Laboratory data

Researchers measured ZnO (P63mc, film, wurtzite, A1, Al-doped annealed films, approximate position of asymmetric band) and found that its zone-centre LO phonon is 578 cm⁻¹.

Researchers measured CuCl (approximate) and found that its zone-centre LO phonon is 202 cm⁻¹.

Researchers measured NaCl (cubic) and found that its zone-centre LO phonon is 264 cm⁻¹.

Researchers measured NiO (Fm-3m, NaCl-type, green NiO, 298 K) and found that its zone-centre LO phonon is 580 cm⁻¹.

When AlN (P63mc, wurtzite, A1) is measured, the zone-centre LO phonon is 894 cm⁻¹.

When CdTe (polished on cloth, 293 K) is measured, the zone-centre LO phonon is 166 cm⁻¹.

When In0.53Ga0.47As (zincblende, InAs-type mode, 298 K) is measured, the zone-centre LO phonon is 230 cm⁻¹.

Researchers measured SrF2 (Fm-3m, fluorite, 298 K) and found that its zone-centre LO phonon is 381 cm⁻¹.

Researchers measured InN (P63mc, film, wurtzite, A1, 300 K) and found that its zone-centre LO phonon is 587 cm⁻¹.

Researchers measured GaN (F-43m, zincblende, 300 K) and found that its zone-centre LO phonon is 741 cm⁻¹.

When CdS (P63mc, wurtzite, A1, along c, 25 K) is measured, the zone-centre LO phonon is 305 cm⁻¹.

When InAs is measured, the zone-centre LO phonon is 236 cm⁻¹.

When ZnO (P63mc, wurtzite, E1) is measured, the zone-centre LO phonon is 584 cm⁻¹.

Researchers measured CdSe (P63mc, wurtzite, A1) and found that its zone-centre LO phonon is 209 cm⁻¹.

When RbBr (at 77 or 295 K) is measured, the zone-centre LO phonon is 129 cm⁻¹.

Researchers measured ZnO (P63mc, powder, wurtzite, E1, combustion powder calcined at 1200 C) and found that its zone-centre LO phonon is 586 cm⁻¹.

When ZnTe (zincblende) is measured, the zone-centre LO phonon is 205 cm⁻¹.

When ZnO (P63mc, wurtzite, E1) is measured, the zone-centre LO phonon is 591 cm⁻¹.

Researchers measured AlN (film, h-AlN, E1, nanocrystalline film deposited at 450 C) and found that its zone-centre LO phonon is 925 cm⁻¹.

Researchers measured Ga0.5In0.5P (film, InP-like LO mode, spontaneously ordered alloy, approximate) and found that its zone-centre LO phonon is 360 cm⁻¹.

When BP (film, cubic (c-BP), polycrystalline film on Si, 9 sccm PH3, annealed at 1150 °C, residual stress) is measured, the zone-centre LO phonon is 826 cm⁻¹.

Researchers measured EuO and found that its zone-centre LO phonon is 400 cm⁻¹.

When SrF2 (300 K) is measured, the zone-centre LO phonon is 383 cm⁻¹.

When CaSe is measured, the zone-centre LO phonon is 220 cm⁻¹.